Laboratory data

composition	density (measured) [g/cm³]
ZrS2 (hexagonal, theoretical density)	3.82
Ag4P2O7 (hexagonal)	5.62
Fe2O3 (R-3c, hematite, specific gravity)	5.3
P4S3 (from lattice constants)	2.08
PbTiO3 (tetragonal, calculated from crystal structure)	7.94
Cu2C2(H2O)	3.975
Al (293 K)	2.7
Ba2TiSi2O8 (fresnoite, synthetic)	4.45
LiCoO2 (R-3m, α-NaFeO2 type, theoretical (X-ray) density)	5.1
CeAl (rhombic)	5.411
SiC (ceramic, typical dense refractory, porosity 0-5%)	3.22
S (Fddd, orthorhombic, directly measured)	2.07
NaBO2 (298 K)	2.46
Si3N4 (β)	3.192
BeO (fibre, given as relative density)	3.03
CaZn2(PO4)2(H2O)2 (scholzite, measured specific gravity)	3.13
CoFe2O4 (inverse spinel)	5.32
Mn9(OH)9(H2O)2(AsO3)(AsO4)2 (Pnma, synadelphite)	3.57
Ba(UO2)2(PO4)2(H2O)8 (P42/n, meta-uranocircite I, X-ray density)	3.94
B4.3C (carbon-rich limit of homogeneity range)	2.51
Na2Be(SiO3)2 (chkalovite, specific gravity of natural mineral)	2.662
ZnCr2O4 (Fd-3m, spinel)	5.393
PbSO4 (anglesite)	6.35
In8Pb1.6Bi4S19 (monoclinic)	5.983
CaF2 (Fm-3m, fluorite, mineral, from specific gravity)	3.13
AgI (P63mc, wurtzite (B4))	5.69
Mo (Im-3m, bcc, theoretical, from lattice parameters, 293 K)	10.22
FeSi (fersilicite)	5.95
KMg0.5(H2P2O7)(H2O) (P-1, triclinic)	2.257
Se (amorphous, black vitreous)	4.28
MoSi2	6.3
AgPbSb3S6 (Pmma, andorite, calculated from X-ray cell)	5.44